Take the band gap of CuTe2Br to be approximately 1.2 eV.

Cu3AsS3 is a semiconductor. Its band gap is about 1.0 eV.

For copper zinc silicon selenide (Cu2ZnSiSe4), Eg = 2.2 eV.

The band gap of Cu0.9Ni0.1 is 0 eV, as it is metallic.